Values from experiment

Al (conductivity, commercial purity, hard-drawn, 293 K) by measurement -> resistivity 2.82 μΩ cm
Ni (fcc, pure nickel, derived from samples of different purity, 100 K) by measurement -> resistivity 1.02 μΩ cm
UPt3 (along c, 300 K) by measurement -> resistivity 135 μΩ cm
Ta (polycrystal, 99.9% pure wire, vacuum annealed at 1000 C, 333 K) by measurement -> resistivity 15.01 μΩ cm